Researchers measured Cs2Mo12Se14 (R-3) and found that its superconducting temperature is 4 K.

Researchers measured Ir0.1Zr0.9 (P63/mmc, A3) and found that its superconducting temperature is 5.5 K.

When CaLaBaCu2.91Fe0.09O7 is measured, the superconducting temperature is 59 K.

Researchers measured Tl2Ba2CaCu2O8 (fully oxygenated at ~350 C) and found that its superconducting temperature is 85 K.

When InNb3 (Pm-3n, A15, high-pressure phase) is measured, the superconducting temperature is 9.2 K.

When EuBa2Cu3O7 is measured, the superconducting temperature is 92 K.

When NbN (film, on Al2O3 substrate) is measured, the superconducting temperature is 15.2 K.

When Y2Ir3Si5 (U2Co3Si5 type, oI40) is measured, the superconducting temperature is 2.83 K.

Researchers measured HgBa2Ca5Cu6O14 (Hg-1256, highest reported, nominal oxygen content) and found that its superconducting temperature is 107 K.

When BZr (cubic) is measured, the superconducting temperature is 3.4 K.

Researchers measured Nb3Bi (Pm-3n, A15, metastable phase) and found that its superconducting temperature is 3.05 K.

Researchers measured YBa2Cu3O6.8 (zero resistance) and found that its superconducting temperature is 92 K.

Researchers measured Tl0.7Bi0.1Pb0.3Sr2Ca0.9Cu2O7 (P4/mmm, 1212, as-grown, 10 Oe field parallel to c) and found that its superconducting temperature is 85 K.

When Er0.187Ho0.813Rh4B4 (polycrystal, upper transition of reentrant superconductor) is measured, the superconducting temperature is 6 K.

Researchers measured SmBaSrCu3O6.9 (tetragonal, oxygen content approximate) and found that its superconducting temperature is 80 K.

Researchers measured GdBa2Cu3O7 (ceramic, orthorhombic YBa2Cu3O7 type, zero resistance, oxygen annealed, nominal oxygen content) and found that its superconducting temperature is 91 K.

Researchers measured Bi0.05In0.95 and found that its superconducting temperature is 4.65 K.

Researchers measured Bi (amorphous) and found that its superconducting temperature is 6.2 K.

When NbSe2 (2H) is measured, the superconducting temperature is 7 K.

Researchers measured Nb0.75Zr0.25 and found that its superconducting temperature is 10.8 K.

When Bi2Sr2CaCu2O8 (Bi-2212, approximate, transition midpoint, annealed at 745 C in 10 mbar O2) is measured, the superconducting temperature is 75 K.

When FeSe0.5Te0.5 is measured, the superconducting temperature is 15 K.

Researchers measured Bi2Sr2CaCu2O8 (underdoped) and found that its superconducting temperature is 83 K.

When YB6 (Pm-3m, CaB6 type) is measured, the superconducting temperature is 7.5 K.

When Mo0.3SiV2.7 is measured, the superconducting temperature is 11.7 K.

Researchers measured HgBa2Ca2Cu3O8 (polycrystal, Hg-1223, onset, as prepared) and found that its superconducting temperature is 125 K.

When Bi2Sr2Ca3Cu4O12 (nominal composition) is measured, the superconducting temperature is 90 K.

When CsBi0.5C4 (α, stage 1) is measured, the superconducting temperature is 4.05 K.

Researchers measured La (higher of two listed values) and found that its superconducting temperature is 5.8 K.

When Pr0.25Na0.75Fe2As2 (I4/mmm, ThCr2Si2 type) is measured, the superconducting temperature is 25 K.

When CoHf2 (Fd-3m, E9_3) is measured, the superconducting temperature is 0.56 K.

When Cd (zero field) is measured, the superconducting temperature is 0.54 K.